Reported measurements

compound	mean surface energy (lab-measured) [J/m²]
W (solid-vapor surface)	2.8
TiO2 (Pbca, brookite, surface enthalpy, from nanocrystalline samples)	1
MgAl2O4 (spinel, surface enthalpy, average over faces, derived indirectly)	1.8
Cu (in air, 1123 K)	1.6